Experimental results

Cs3CoCl5 | experimental | melting point 549 °C
Th0.9Ge2 | experimental | melting point 1600 °C
Gd3Sc2Ga3O12 (Ia-3d, garnet, lightly Cr,Nd-doped) | experimental | melting point 1825 °C
PuB (cubic) | experimental | melting point 2050 °C